Laboratory data

[measured] MoS2 (at 852 nm, molybdenite, in the basal plane): refractive index = 4.336
[measured] LiNbO3 (at 633 nm, zero field): refractive index = 2.29
[measured] YbF3 (at 589 nm, least principal value): refractive index = 1.558
[measured] SiO (amorphous, at 488 nm, 298 K): refractive index = 2